- Cu3Ti (β, orthorhombic, smaller cell of two listed): unit cell (measured) a = 2.585 Å, b = 4.527 Å, c = 4.351 Å
- ZrO2 (tetragonal, face-centred cell (distorted fluorite)): unit cell (measured) a = 5.08 Å, c = 5.17 Å
- PrBa2Cu2.7Al0.3O7 (ceramic, oxygen content 7-δ): unit cell (measured) a = 3.912 Å, b = 3.915 Å, c = 11.701 Å
- PtSb2 (300 K): unit cell (measured) a = 6.43 Å
- Pr7Co6Al7 (P4/mbm): unit cell (measured) a = 13.784 Å, c = 4.229 Å
- Na3HN3S2PO6(H2O)2: unit cell (measured) a = 7.832 Å, b = 9.954 Å, c = 13.281 Å
- Ba0.71K0.29BiO3 (Pm-3m): unit cell (measured) a = 4.293 Å
- Nd2PbSe4 (cubic): unit cell (measured) a = 8.968 Å
- UBi (Fm-3m, NaCl type): unit cell (measured) a = 6.377 Å
- Ni(OH)1.5Br0.5 (P-3m1, CdI2 type (C6)): unit cell (measured) a = 3.18 Å, c = 5.83 Å
- Ag2HgSnS4 (wurtzite-stannite): unit cell (measured) a = 8.203 Å
- Mg1.92Fe0.08SiO4 (olivine): unit cell (measured) a = 4.758 Å, b = 10.207 Å, c = 5.988 Å